Reported measurements

KMg3AlSi3O10F2 (at 589 nm, fluorphlogopite, monoclinic, greatest principal value) by measurement -> refractive index 1.547
BaF2 (at 546 nm, 308 K) by measurement -> refractive index 1.4753